Values from experiment

[measured] AgCl (with Ag): Schottky barrier for electrons = 1.1 eV
[measured] GaAs (n-type, typical value, with Cu): Schottky barrier for electrons = 0.82 eV
[measured] Si ((111) face, epitaxial Pb, Si(111)(7x7)-Pb interface structure, with Pb): Schottky barrier for electrons = 0.7 eV
[measured] GaN (approximate value, with Pt): Schottky barrier for electrons = 1.2 eV
[measured] ZnO (vacuum-cleaved surface, with Pt, 298 K): Schottky barrier for electrons = 0.75 eV
[measured] GaAs (approximate value, Au-capped LaB6 contact, with LaB6): Schottky barrier for electrons = 0.9 eV
[measured] Si (n-type, doping below 1e17 cm-3, with CrSi2): Schottky barrier for electrons = 0.57 eV
[measured] GaAs (vacuum cleaved, with Al, 300 K): Schottky barrier for electrons = 0.8 eV
[measured] GaAs (vacuum-cleaved surface, with Be, 298 K): Schottky barrier for electrons = 0.81 eV
[measured] CdTe (n-type; average where reported values spread, with Al, 300 K): Schottky barrier for electrons = 0.76 eV
[measured] In0.53Ga0.47As (with Ni): Schottky barrier for electrons = 0.2 eV
[measured] Al2O3 (amorphous, film, ALD film on (100) Si, not crystallized, with Mg): Schottky barrier for electrons = 2.6 eV
[measured] SiC (P63mc, 6H, n-type, annealed at 700 C, ideality 1.16, with Re): Schottky barrier for electrons = 1 eV
[measured] InP ((110) face, in situ cleaved, n-type, with Ni): Schottky barrier for electrons = 0.47 eV
[measured] SiC (P63mc, film, 4H, C face, n-type epilayer, with Au): Schottky barrier for electrons = 2.1 eV
[measured] Si (n-type, highest reported value, with Mo, 300 K): Schottky barrier for electrons = 0.69 eV
[measured] Si (back-sputtered surface, with PtSi, 300 K): Schottky barrier for electrons = 0.86 eV
[measured] GaAs ((100) face, n-type, with Pt): Schottky barrier for electrons = 0.86 eV
[measured] SiC ((0001) face, 6H, n-type, not corrected for image-force lowering, with Ti): Schottky barrier for electrons = 0.98 eV
[measured] CdS (chemically prepared surface, with Pd, 298 K): Schottky barrier for electrons = 0.62 eV
[measured] ZnO ((000-1) face, hydrothermally grown, n-type, with Pd, 298 K): Schottky barrier for electrons = 0.83 eV
[measured] Si ((111) face, n-type, epitaxial type-A interface, with NiSi2): Schottky barrier for electrons = 0.65 eV
[measured] Ga2O3 ((010) face, β, with Ni, 300 K): Schottky barrier for electrons = 1.5 eV
[measured] Si ((111) face, n-type, type B epitaxial interface, 7-fold coordinated, with NiSi2): Schottky barrier for electrons = 0.79 eV